Reported measurements

compound, source, unit cell
"Ca5(PO4)3(OH) (hydroxylapatite, synthesised at 600 C and 2 kbar, Ca/P 2.20 by weight)", experimental, "a = 9.419 Å, c = 6.88 Å"
"NaI (Fm-3m, rocksalt, 298 K)", experimental, a = 6.473 Å
"CsB5O8 (α-HT, P21/c setting)", experimental, "a = 7.122 Å, b = 9.64 Å, c = 11.411 Å"
"TbCo2Ge2 (I4/mmm, powder, ThCr2Si2 type)", experimental, "a = 3.979 Å, c = 10.055 Å"
"KAl3(SO4)2(OH)6 (alunite, typical value, approximate)", experimental, a = 6.98 Å
"Na3AlF6 (cryolite (P2_1/n), 298 K)", experimental, "a = 5.4 Å, b = 5.6 Å, c = 7.776 Å"
RbBF4 (orthorhombic), experimental, "a = 9.088 Å, b = 5.611 Å, c = 7.245 Å"
"CrSe (P63/mmc, NiAs type, composition may deviate from nominal)", experimental, "a = 3.68 Å, c = 6.02 Å"
"Na8Si6Al6O24(SO4)(H2O) (P-43n, nosean)", experimental, a = 9.084 Å
BAsO4 (tetragonal), experimental, "a = 4.459 Å, c = 6.796 Å"
"NbTe4 (orthorhombic, high-pressure modification)", experimental, "a = 3.611 Å, b = 13.265 Å, c = 8.681 Å"
"GdCo12B6 (R-3m, SrNi12B6 type, 298 K)", experimental, "a = 9.454 Å, c = 7.449 Å"
"CdAl2Se4 (tetragonal, chalcopyrite type)", experimental, c = 10.65 Å
"PbSO4 (anglesite, orthorhombic)", experimental, a = 6.958 Å
KGa0.33W5.66O18 (P63/mcm), experimental, "a = 7.305 Å, c = 7.57 Å"
HgBiSr7Cu2SbO15, experimental, "a = 7.68 Å, b = 11.555 Å, c = 8.879 Å"
"Ba2BiO4 (Fm-3m, powder, cubic double perovskite)", experimental, a = 8.767 Å
"Ti0.75Rh0.25 (Im-3m, β-Ti, annealed at 800 to 1100 C)", experimental, a = 3.164 Å
"Tm3Co11B4 (P6/mmm, Ce3Co11B4 type, 298 K)", experimental, c = 9.853 Å
RbTiOAsO4, experimental, b = 6.668 Å
Al(H2O)6Cl3 (S2_2), experimental, "a = 11.8 Å, c = 11.79 Å"
Sn9.52Bi10.96Se26 (monoclinic), experimental, "a = 13.847 Å, b = 4.196 Å, c = 23.099 Å"
"Pb3MgTa2O9 (perovskite, 298 K)", experimental, a = 4.02 Å
"CaCu3Rh4O12 (Im-3, cubic AA'3B4O12-type perovskite)", experimental, a = 7.394 Å
Bi5FeTi3O15 (orthorhombic), experimental, "a = 5.445 Å, b = 5.455 Å, c = 41.31 Å"
"Ag2O (cubic, C3 type)", experimental, a = 4.74 Å
"Ca3Fe2(SiO4)3 (Ia-3d, andradite)", experimental, a = 12.02 Å
"NiTe (P63/mmc, NiAs type (B8))", experimental, "a = 3.96 Å, c = 5.37 Å"
"SiO2 (α-tridymite, hexagonal cell)", experimental, "a = 5.01 Å, c = 8.18 Å"
BaSi2 (orthorhombic BaSi2 type), experimental, b = 6.733 Å
"Ir (Fm-3m, fcc, 298 K)", experimental, a = 3.839 Å
Sr(OH)2(H2O)8 (P4/mcc), experimental, "a = 8.99 Å, c = 11.57 Å"